Reported measurements

Researchers measured LiFePO4 (triphylite, Fe2+ at Fe site, natural sample with 93% area, for Fe) and found that its quadrupole splitting is 3 mm/s.
Researchers measured K2FeC60 (first signal, Fe0-like, assumed composition, Fe3+ starting salt, for Fe) and found that its quadrupole splitting is 0.71 mm/s.
When NaSnF3 (for Sn) is measured, the quadrupole splitting is 1.8 mm/s.
When FeSb2O4 (schafarzikite, Fe2+, natural mineral, for Fe, 298 K) is measured, the quadrupole splitting is 2.1 mm/s.
When KFe(SO4)2 (powder, yavapaiite, natural mineral, for Fe, 193 K) is measured, the quadrupole splitting is 0.32 mm/s.
Researchers measured Mg0.2Zn0.8Fe2O4 (Fd-3m, spinel, octahedral B site, for Fe, 78 K) and found that its quadrupole splitting is 0.4 mm/s.
Researchers measured TbMn6Sn5.4Ga0.6 (Sn-2d site, moments along c, for Sn, 12 K) and found that its quadrupole splitting is 1.6 mm/s.
Researchers measured FeOOH (goethite, magnetic sextet, natural goethite in chert, for Fe, 298 K) and found that its quadrupole splitting is 0.25 mm/s.